Measured properties

- Ca8Al16Si24O80(H2O)24 (scolecite): monoclinic angle β (experimental) 90.5 °